formula	formation enthalpy (experimental) [kJ/mol]
TeBr4 (298.15 K)	-189
AlBr3 (298 K)	-527
CuCl (298 K)	-137
K2O (298 K)	-361
Nd2WO6	-2830
CaHAsO4(H2O)	-1720
Fe0.947O (wüstite, 298 K)	-266
MnS (green, 298 K)	-204
Ni5P2 (298 K)	-435
NO2Al(NO3)4	-998
TlClO3 (298 K)	-134
PuO2	-1060
KReO4 (298.15 K)	-1100
CaI2 (298 K)	-535
LiNO3 (298 K)	-482
Mg3P2 (298 K)	-464